Values from experiment

Researchers measured SiC (F-43m, 3C, acceptor, assigned to C site, for B) and found that its defect level above the valence band is 735 meV.
Researchers measured Si (for Cr-B pair) and found that its defect level above the valence band is 290 meV.
When SiC (6H, acceptor, for Be) is measured, the defect level above the valence band is 320 meV.
Researchers measured SiC (P63mc, 6H, deep acceptor, tentative assignment, thermal emission activation energy, for boron-native defect complex (D center)) and found that its defect level above the valence band is 575 meV.
When GaP (acceptor, Ga site, for Mn) is measured, the defect level above the valence band is 400 meV.
When SiC (R3m, 15R, acceptor, hexagonal-like site, for Al) is measured, the defect level above the valence band is 206 meV.
When Si (acceptor, ionization energy, for Ga) is measured, the defect level above the valence band is 72 meV.
When Ge (triple acceptor, neutral, substitutional, for Cu) is measured, the defect level above the valence band is 43 meV.
When Si (acceptor, ion-implanted indium, for In) is measured, the defect level above the valence band is 160 meV.
When GaAs (for C) is measured, the defect level above the valence band is 27 meV.
Researchers measured CuGaSe2 (acceptor on Se site, for Sb) and found that its defect level above the valence band is 60 meV.
When Si (acceptor, thermal ionisation energy, for Tl) is measured, the defect level above the valence band is 240 meV.
When CuGaSe2 (acceptor, for Cu vacancy) is measured, the defect level above the valence band is 55 meV.
Researchers measured SiC (P63mc, 4H, acceptor, cubic and hexagonal sites not distinguished, for Ga) and found that its defect level above the valence band is 267 meV.
When GaN (film, acceptor, thermal activation energy, heavily doped, for Mg) is measured, the defect level above the valence band is 155 meV.
Researchers measured InSb (acceptor, Ag-, for Ag, 4.2 to 300 K) and found that its defect level above the valence band is 56 meV.
When GaN (film, acceptor, from free-to-bound transition, heavily Mg-doped, for Mg, 5 K) is measured, the defect level above the valence band is 155 meV.
When InP (film, deep acceptor, approximate value, MBE-grown, for Mn) is measured, the defect level above the valence band is 240 meV.
When Ga0.47In0.53As (film, acceptor, for Si, 2 K) is measured, the defect level above the valence band is 25 meV.
When ZnO (acceptor, Li-N co-doped, for N) is measured, the defect level above the valence band is 138 meV.
Researchers measured Ge (for Al) and found that its defect level above the valence band is 11 meV.
Researchers measured CuInSe2 (acceptor, from free-to-bound line with gap 1.058 eV, for Cu on In antisite) and found that its defect level above the valence band is 86 meV.
When ZnO (deep acceptor, Zn site, large lattice relaxation, approximate, for Na) is measured, the defect level above the valence band is 600 meV.
Researchers measured SiC (P63mc, 4H, acceptor, cubic site, for Al, 298 K) and found that its defect level above the valence band is 201 meV.